{"formula": "Ba3BiIr2O9 (6H, monoclinic, low-temperature phase)", "source": "measured", "unit cell": "a = 5.95 Å, b = 10.28 Å, c = 14.89 Å"}
{"formula": "YB6 (Pm-3m, CaB6 type)", "source": "measured", "unit cell": "a = 4.1 Å"}